When Ag (adjusted value, contact potential) is measured, the work function is 4.1 eV.
When Fe (α) is measured, the work function is 4.63 eV.
When U (film, film thicker than 15 atomic layers) is measured, the work function is 3.47 eV.
When Cu (film, after sintering) is measured, the work function is 4.65 eV.
When Fe is measured, the work function is 4.23 eV.
When Al ((111) face) is measured, the work function is 4.26 eV.
Researchers measured La2O3 (effective work function at T, 1900 K) and found that its work function is 3.25 eV.
When K (Im-3m, film, (111) face, bcc, deposited on W(111), face not verified) is measured, the work function is 2.08 eV.
When Ga (film, deposited at 77 K, annealed below 273 K) is measured, the work function is 4.45 eV.
Researchers measured NdS (1200 K) and found that its work function is 3.09 eV.
When Pt (Fm-3m, (100) face, fcc) is measured, the work function is 5.84 eV.
When Rb (average over several experimental determinations) is measured, the work function is 2.16 eV.
When Fe (γ, Richardson plot value, 1180 to 1680 K) is measured, the work function is 4.21 eV.
When GeO2 (rutile) is measured, the work function is 5.5 eV.
When Ge (mean of literature values) is measured, the work function is 4.56 eV.
Researchers measured C (diamond, p-type) and found that its work function is 4.8 eV.
Researchers measured W (approximate value for thermionic electron gun filament) and found that its work function is 4.5 eV.
When Ni is measured, the work function is 5.06 eV.
When Pt (Fm-3m, (100) face, fcc) is measured, the work function is 5.82 eV.
When YB4 (powder, Richardson value, powder cathode on Ta after conditioning, 1530 to 1890 K) is measured, the work function is 3.2 eV.
When Ti is measured, the work function is 3.95 eV.
When Al (approximate mid-value of reported values) is measured, the work function is 4.25 eV.
Researchers measured Cr (Im-3m, bcc) and found that its work function is 4.579 eV.
Researchers measured W ((100) face, from Richardson plot) and found that its work function is 4.52 eV.
Researchers measured SrRuO3 and found that its work function is 4.95 eV.
When W (Im-3m, bcc) is measured, the work function is 4.5 eV.
When RuO2 (tetragonal) is measured, the work function is 5.2 eV.
When Al ((111) face) is measured, the work function is 4.53 eV.
When Ta (film, capacitor top electrode) is measured, the work function is 4.25 eV.
Researchers measured ZrO2 (film, polycrystalline thin film) and found that its work function is 3.1 eV.
Researchers measured Th (Richardson value) and found that its work function is 3.38 eV.
When Mo (thermionic, paired with emission constant A) is measured, the work function is 4.24 eV.